Reported measurements

GdFe2Si2 | experimental | Néel temperature 8.4 K
CaMnO3 (polycrystal, distorted perovskite, orthorhombic) | experimental | Néel temperature 122.7 K
FeCl2 (hexagonal layer, weighted mean of several measurement methods) | experimental | Néel temperature 24 K
GdB6 (lambda anomaly) | experimental | Néel temperature 16 K
Dy2O2SO4 (phase boundary extrapolated to zero field) | experimental | Néel temperature 8 K
Na2Co3(OH)2(VO4)2 | experimental | Néel temperature 4.4 K
EuFeO3 (Pnma) | experimental | Néel temperature 666 K
MnPd2 | experimental | Néel temperature 415 K
Bi0.8Pb0.2Fe0.8Zr0.2O3 (R3c, polycrystal, perovskite) | experimental | Néel temperature 500 K
HoAs | experimental | Néel temperature 4.8 K
Dy (P63/mmc, hcp, helical antiferromagnet, ferromagnetic at lower temperature) | experimental | Néel temperature 179 K
YbMnO3 (hexagonal, Mn spin ordering) | experimental | Néel temperature 90 K